Laboratory data

- ThO2 (nonporous, 373 K): thermal conductivity (experimental) 10.26 W/(m K)
- LiH (polycrystal, pressed sample, 95% pure, in hydrogen, 473 K): thermal conductivity (experimental) 5.73 W/(m K)
- Na0.04Ca0.96Al1.96Si2.04O8 (powder, anorthite, bulk mineral average, from water-saturated powder): thermal conductivity (experimental) 1.67 W/(m K)
- Ni (Fm-3m, fcc, 293 K): thermal conductivity (experimental) 90.5 W/(m K)
- U (309 K): thermal conductivity (experimental) 25.1 W/(m K)
- Sn: thermal conductivity (experimental) 63.5 W/(m K)
- Ti2S3: thermal conductivity (experimental) 1.76 W/(m K)
- SiC (ceramic, 1.5-2.5% porosity, mixed alpha and beta, up to 5% free silicon, 1273 K): thermal conductivity (experimental) 41.1 W/(m K)
- K2.5Bi8.5Se14 (298 K): thermal conductivity (experimental) 1.24 W/(m K)
- Tm (hexagonal): thermal conductivity (experimental) 16.8 W/(m K)
- NH4Cl (polycrystal, solid, pressed at 8,000 atm, 83 K): thermal conductivity (experimental) 10.9 W/(m K)
- C (Fd-3m, diamond, type I, nitrogen-containing): thermal conductivity (experimental) 900 W/(m K)
- Mo (smoothed by polynomial fit, 200 K): thermal conductivity (experimental) 142.83 W/(m K)
- Cd (polycrystal, 293 K): thermal conductivity (experimental) 92.8 W/(m K)
- N2 (solid, 25 K): thermal conductivity (experimental) 0.32 W/(m K)
- FeCO3 (siderite, average of literature measurements, mostly 20-35 C, 298 K): thermal conductivity (experimental) 3 W/(m K)